Laboratory data

Measurements on ZnS (cubic) yield an elastic constant C12 of 65 GPa.
Measurements on NaBr (293 K) yield an elastic constant C12 of 9.7 GPa.
By experiment, one obtains for Cu (Fm-3m, fcc) an elastic constant C12 of 121 GPa.
Measurements on Dy (P63/mmc, α, hcp, 300 K) yield an elastic constant C12 of 25 GPa.
Measurements on MgO (Fm-3m, halite) yield an elastic constant C12 of 92 GPa.
By experiment, one obtains for MgY (Pm-3m) an elastic constant C12 of 36 GPa.
By experiment, one obtains for HgSe (F-43m, sphalerite) an elastic constant C12 of 44 GPa.
Measurements on Pb (80 K) yield an elastic constant C12 of 45 GPa.
By experiment, one obtains for Fe3Al (298 K) an elastic constant C12 of 131 GPa.
Measurements on Si (4 K) yield an elastic constant C12 of 65 GPa.
Measurements on Ag0.948Al0.052 (294 K) yield an elastic constant C12 of 94 GPa.
By experiment, one obtains for Ni (298 K) an elastic constant C12 of 158 GPa.
By experiment, one obtains for NiAl an elastic constant C12 of 135 GPa.
Measurements on InP (F-43m, cubic ZnS structure) yield an elastic constant C12 of 58 GPa.
Measurements on CaF2 (195 K) yield an elastic constant C12 of 45 GPa.
Measurements on Li (78 K) yield an elastic constant C12 of 12 GPa.